- SiO2 (amorphous, film, AsH3 source, O2+N2, for As): activation energy of diffusion (lab-measured) 4.88 eV
- GaAs (for S): activation energy of diffusion (lab-measured) 1.8 eV
- Mg (for Mg): activation energy of diffusion (lab-measured) 1.3983 eV
- Si (intrinsic, positive vacancy term, for B): activation energy of diffusion (lab-measured) 3.46 eV
- Ni53Sb47 (P63/mmc, B8_2, for Ni, along c): activation energy of diffusion (lab-measured) 1.71 eV
- Cu9S5 (digenite, for Cu): activation energy of diffusion (lab-measured) 0.5257 eV
- Mg2SiO4 (both buffers together, for Mg, along [100] and [010], 1373 to 1723 K): activation energy of diffusion (lab-measured) 4.01 eV
- Ge (effective, interstitial Cu, dislocation-rich crystal, for Cu): activation energy of diffusion (lab-measured) 0.084 eV